Experimental results

Experiments find that Si3N4 (amorphous, film) has a static permittivity of 8.
Experiment gives NaCl (rock salt, at 75 cm wavelength) a static permittivity of 5.6.
Experiments find that Nb2O5 (film, anodic oxide) has a static permittivity of 44.
Experiment gives I (orthorhombic, along b, 298 K) a static permittivity of 3.
Experiment gives PbZr0.25Ti0.75O3 (film, tetragonal perovskite, at 1 kHz, sputtered film on Pt/Ti/Si) a static permittivity of 300.
Experiment gives Sr2P2O7 (ceramic, α, at microwave frequency) a static permittivity of 7.1.
Experiments find that ZnO (zincite, unclamped, in the basal plane) has a static permittivity of 8.67.
Experiments find that SiC (6H, from infrared data, in the basal plane, 298 K) has a static permittivity of 9.66.